Experimental results

According to lab measurements, TbSb (Fm-3m, rock salt, for Tb) has an effective paramagnetic moment of 9.9 μB. According to lab measurements, K3NiF6 (for Ni, 298 K) has an effective paramagnetic moment of 2.5 μB. According to lab measurements, FeO (Fm-3m, for Fe) has an effective paramagnetic moment of 4.6 μB. According to lab measurements, Rb2WBr6 (for W, 298 K) has an effective paramagnetic moment of 1.4 μB. In the laboratory, LiFeAs (for Fe) shows an effective paramagnetic moment of 0.2 μB. In the laboratory, K2MnFe(CN)6 (from susceptibility at one temperature, for Mn, 293 K) shows an effective paramagnetic moment of 6 μB. In the laboratory, Rb2WCl6 (for W, 298 K) shows an effective paramagnetic moment of 1.5 μB. In the laboratory, U3Sb4 (for U) shows an effective paramagnetic moment of 3 μB. In the laboratory, Pr (powder, for Pr) shows an effective paramagnetic moment of 3.2 μB. In the laboratory, Er2O2Bi (polycrystal, for Er) shows an effective paramagnetic moment of 9.9 μB. According to lab measurements, PrRh4P8Ge4 (Im-3, filled skutterudite, for Pr, 100 to 200 K) has an effective paramagnetic moment of 3.4 μB. In the laboratory, YCo4B (for Co) shows an effective paramagnetic moment of 2.8 μB.